LiCl (300 K) by measurement -> static permittivity 11.989
LiNbO3 (clamped, along a) by measurement -> static permittivity 43
C60 (film, extrapolated to infinite wavelength, includes lattice vibrations) by measurement -> static permittivity 4.08
SiO2 (amorphous, fused quartz) by measurement -> static permittivity 4
Na2B4O7(H2O)10 (borax) by measurement -> static permittivity 6.55
SrSO4 (orthorhombic, along [100], 298 K) by measurement -> static permittivity 7.51
BaSm2Ti5O14 (ceramic, at microwave frequency) by measurement -> static permittivity 77
PbMn0.5Nb0.5O3 (perovskite, 298 K) by measurement -> static permittivity 800
Ca(Eu0.5Nb0.5)O3 (ceramic, perovskite, microwave frequency) by measurement -> static permittivity 25
Mg2SiO4 (forsterite, 293 K) by measurement -> static permittivity 6.4
C60 by measurement -> static permittivity 4.4
PbS (Fm-3m, rock-salt, 300 K) by measurement -> static permittivity 170
PbSO4 (anglesite, along a) by measurement -> static permittivity 27.5
MgO (substrate at microwave frequency) by measurement -> static permittivity 9.65
K0.5Bi0.5TiO3 (ceramic, at 10 kHz, loss tangent 0.51, 298 K) by measurement -> static permittivity 511
Ba0.2Sr0.8La4Ti4O15 (ceramic, microwave) by measurement -> static permittivity 46.1